Experimental results

By experiment, one obtains for AlSb (300 K) a zone-centre LO phonon of 338 cm⁻¹.
Measurements on CdS (P63mc, wurtzite, E1, 77 K) yield a zone-centre LO phonon of 305 cm⁻¹.
Measurements on ZnO (P63mc, wurtzite, A1, 298 K) yield a zone-centre LO phonon of 575 cm⁻¹.
By experiment, one obtains for ZnTe (F-43m, zincblende, 20 K) a zone-centre LO phonon of 210 cm⁻¹.
By experiment, one obtains for SiC (F-43m, film, 3C, strained epilayer on Si, about 1.84 GPa residual stress) a zone-centre LO phonon of 967.2 cm⁻¹.
By experiment, one obtains for In0.53Ga0.47As (film, GaAs-like mode, 1.43 um film on InP, 300 K) a zone-centre LO phonon of 270 cm⁻¹.
By experiment, one obtains for Si a zone-centre LO phonon of 525.6 cm⁻¹.
By experiment, one obtains for AlN (wurtzite, A1, extrapolated to 0 K, 0 K) a zone-centre LO phonon of 892.6 cm⁻¹.
Measurements on CsI (Pm-3m, CsCl type) yield a zone-centre LO phonon of 90 cm⁻¹.
By experiment, one obtains for ZnS0.33Se0.67 (S-like (ZnS-like) mode of two-mode mixed crystal) a zone-centre LO phonon of 324 cm⁻¹.
By experiment, one obtains for BN (zincblende) a zone-centre LO phonon of 1305 cm⁻¹.
Measurements on AlN (P63mc, A1, 77 K) yield a zone-centre LO phonon of 897 cm⁻¹.
By experiment, one obtains for ZnS (F-43m, sphalerite, natural grains in sulfide ore, 298 K) a zone-centre LO phonon of 350 cm⁻¹.
Measurements on CdS (P63mc, wurtzite, E1, in the basal plane) yield a zone-centre LO phonon of 304 cm⁻¹.
By experiment, one obtains for InP (298 K) a zone-centre LO phonon of 344 cm⁻¹.
Measurements on ZnO (A1) yield a zone-centre LO phonon of 577 cm⁻¹.
By experiment, one obtains for CuCl (F-43m, zincblende) a zone-centre LO phonon of 196 cm⁻¹.
Measurements on CdSe (bulk crystal, 77 K) yield a zone-centre LO phonon of 222 cm⁻¹.
Measurements on C (Fd-3m, diamond, 300 K) yield a zone-centre LO phonon of 1333 cm⁻¹.
Measurements on InAs (F-43m, zincblende) yield a zone-centre LO phonon of 239 cm⁻¹.
Measurements on NiO yield a zone-centre LO phonon of 580 cm⁻¹.
Measurements on CdF2 (Fm-3m, fluorite, F1u mode) yield a zone-centre LO phonon of 394 cm⁻¹.
Measurements on NiO (Fm-3m, NaCl-type, 298 K) yield a zone-centre LO phonon of 577 cm⁻¹.
Measurements on CsBr (Pm-3m) yield a zone-centre LO phonon of 112 cm⁻¹.